Experimental results

- Re2O7 (Pmma, 298 K): heat capacity (experimental) 166.2 J/(mol K)
- FeSe2 (298 K): heat capacity (experimental) 72.9 J/(mol K)
- Cu (291.3 K): heat capacity (experimental) 24.47 J/(mol K)
- Cu (rounded to one digit): heat capacity (experimental) 25 J/(mol K)
- BN (P63mc, wurtzite, 298 K): heat capacity (experimental) 16.63 J/(mol K)
- Eu2O3 (cubic): heat capacity (experimental) 124.67 J/(mol K)
- Mn (300 K): heat capacity (experimental) 26.35 J/(mol K)
- Cr7C3 (298.15 K): heat capacity (experimental) 209 J/(mol K)
- AlP (F-43m, zincblende, 298.15 K): heat capacity (experimental) 42 J/(mol K)
- Y3Al5O12 (garnet, 300 K): heat capacity (experimental) 350 J/(mol K)
- Ca3V2O8 (296.68 K): heat capacity (experimental) 251.6 J/(mol K)
- Cu (fcc, 293 K): heat capacity (experimental) 25.4 J/(mol K)
- Cs (300 K): heat capacity (experimental) 31.8 J/(mol K)
- Te (293 to 373 K): heat capacity (experimental) 25.9 J/(mol K)
- As (mean over 0-100 C, 273 to 373 K): heat capacity (experimental) 26.2 J/(mol K)
- W0.75Re0.25 (annealed, 296 K): heat capacity (experimental) 25.8 J/(mol K)
- CaHPO4(H2O)2 (298 K): heat capacity (experimental) 196.9 J/(mol K)
- BeO (ceramic, 99.5% BeO, density 2.87 g/cm3, 298 K): heat capacity (experimental) 26.2 J/(mol K)
- AgMg (mean over 17-100 C, 290 to 373 K): heat capacity (experimental) 48.8 J/(mol K)
- SiC (298.15 K): heat capacity (experimental) 26.3 J/(mol K)
- Pb (mean over 0 to 100 C, 273 to 373 K): heat capacity (experimental) 26.3 J/(mol K)
- KCN (Fm-3m, cubic, 298.15 K): heat capacity (experimental) 66.35 J/(mol K)
- V (at least 99.5% V, 296.5 K): heat capacity (experimental) 24.7 J/(mol K)
- Cr2N (approximate, 294 K): heat capacity (experimental) 69 J/(mol K)
- SrO (298 K): heat capacity (experimental) 44.56 J/(mol K)
- Pb (293 K): heat capacity (experimental) 27.8 J/(mol K)
- ScCl3: heat capacity (experimental) 92 J/(mol K)
- U (labelled c_v in source, 293 K): heat capacity (experimental) 26.9 J/(mol K)
- NiSO4(H2O) (mean over 16-100 C, 289 to 373 K): heat capacity (experimental) 160 J/(mol K)
- Fe: heat capacity (experimental) 27.38 J/(mol K)
- BaCO3 (Pnma, witherite, 298 K): heat capacity (experimental) 85.35 J/(mol K)
- Ho (300 K): heat capacity (experimental) 28.4 J/(mol K)